Laboratory data

When La2SnS5 (orthorhombic, La2SnS5 type) is measured, the unit cell is b = 7.89 Å.

When Tl2Ge2S5 (monoclinic) is measured, the unit cell is c = 8.8 Å.

When RhTaO4 (P42/mnm, rutile type) is measured, the unit cell is a = 4.693 Å, c = 3.026 Å.

When PbZrO3 (Pm-3m, cubic perovskite, paraelectric, 523 K) is measured, the unit cell is a = 4.16 Å.

Researchers measured KAlSiO4 (nepheline type) and found that its unit cell is a = 10.41 Å, c = 8.7 Å.

Researchers measured Np (Im-3m, γ, bcc, 873 K) and found that its unit cell is a = 3.518 Å.

When PbTe (Fm-3m, rock-salt, stoichiometric) is measured, the unit cell is a = 6.461 Å.

When Zn3In2S6 (P-3m1, 300 K) is measured, the unit cell is a = 3.85 Å, c = 18.5 Å.

Researchers measured Cr3Os (Pm-3n, Cr3Si type) and found that its unit cell is a = 4.677 Å.

When Nd4S3(Si2O7) (tetragonal) is measured, the unit cell is a = 11.986 Å, c = 14.064 Å.

Researchers measured AlSi5N7O (β) and found that its unit cell is a = 7.63 Å.

When GaN (α) is measured, the unit cell is a = 3.189 Å, c = 5.184 Å.

Researchers measured MoP (P-6m2, WC type) and found that its unit cell is a = 3.23 Å, c = 3.2 Å.

When CuCe5S8 (I-43d, Th3P4 type) is measured, the unit cell is a = 8.623 Å.

When AgInTe2 (disordered NaCl, metastable high-pressure phase at 1 bar, 300 K) is measured, the unit cell is a = 6.02 Å.

When U (β (tetragonal)) is measured, the unit cell is a = 10.76 Å, c = 5.66 Å.

When YMnO3 (orthorhombic perovskite (high-pressure phase), quenched from high pressure) is measured, the unit cell is c = 7.36 Å.

When TiFe (Pm-3m, CsCl type) is measured, the unit cell is a = 2.975 Å.

Researchers measured K2Pd(SCN)4 and found that its unit cell is a = 11.11 Å, b = 12.9 Å.

When Pd3Pb2 (P63/mmc, Ni2In type) is measured, the unit cell is a = 4.465 Å, c = 5.704 Å.

When La1.85Sr0.15CuO4 (I4/mmm, tetragonal K2NiF4 type, 298 K) is measured, the unit cell is a = 3.777 Å, c = 13.226 Å.

Researchers measured Zr5Ga3 (P63/mcm, hexagonal D8_8) and found that its unit cell is a = 8.04 Å, c = 5.71 Å.

When SnO2 (P42/mnm, rutile) is measured, the unit cell is a = 4.736 Å, c = 3.185 Å.

When HgAl2Te4 (defect chalcopyrite (uncertain), 298 K) is measured, the unit cell is a = 6.004 Å, c = 12.11 Å.